Values from experiment

According to lab measurements, TiH (γ (tetragonal), precipitates in hydrogenated Ti-6 at.% Al alloy) has a bulk plasmon energy of 19.6 eV.
According to lab measurements, Rb has a bulk plasmon energy of 3.41 eV.
In the laboratory, K shows a bulk plasmon energy of 3.9 eV.
According to lab measurements, Na has a bulk plasmon energy of 5.71 eV.
In the laboratory, NaCl (valence electrons) shows a bulk plasmon energy of 16 eV.
In the laboratory, Si (averaged over plasmon momenta, slightly above long-wavelength limit) shows a bulk plasmon energy of 17 eV.
According to lab measurements, SiC has a bulk plasmon energy of 22.5 eV.
According to lab measurements, Mg (from optical reflection, not energy loss) has a bulk plasmon energy of 10.5 eV.
In the laboratory, SnSe (bulk, experimental plasma frequency) shows a bulk plasmon energy of 15.44 eV.
According to lab measurements, Bi has a bulk plasmon energy of 14.2 eV.
In the laboratory, Be (film, volume plasmon, from optical data) shows a bulk plasmon energy of 19.2 eV.
According to lab measurements, As (amorphous) has a bulk plasmon energy of 16.7 eV.
In the laboratory, C70 (fullerene solid, pi+sigma plasmon) shows a bulk plasmon energy of 25.2 eV.
According to lab measurements, Ge has a bulk plasmon energy of 16.5 eV.
According to lab measurements, KCl (film, from p-polarized light transmission minimum, not energy loss) has a bulk plasmon energy of 14.1 eV.
In the laboratory, C (graphite, pi electron plasmon, q perpendicular to c, in the basal plane) shows a bulk plasmon energy of 6.8 eV.
In the laboratory, YBa2Cu3O6.8 (loss function maximum at q = 0.1 1/A, in the basal plane) shows a bulk plasmon energy of 25.5 eV.
In the laboratory, Al shows a bulk plasmon energy of 14.97 eV.
According to lab measurements, Pb has a bulk plasmon energy of 13 eV.
In the laboratory, TiTe2 (pi plasmon only, q parallel to c, along c) shows a bulk plasmon energy of 5.8 eV.
In the laboratory, Al (approximate value) shows a bulk plasmon energy of 15 eV.
In the laboratory, C (amorphous, pi plasmon only, not all valence electrons) shows a bulk plasmon energy of 6 eV.
In the laboratory, Si (approximate value) shows a bulk plasmon energy of 17 eV.
In the laboratory, Al (film, from p-polarized light transmission minimum, not energy loss) shows a bulk plasmon energy of 14.8 eV.